Experimental results

LiBr by measurement -> Schottky defect formation energy 42 kcal/mol
CsBr by measurement -> Schottky defect formation energy 46 kcal/mol